Values from experiment

- Ag2Se (high-naumannite, cubic, X-ray density, 443 K): density (experimental) 7.862 g/cm³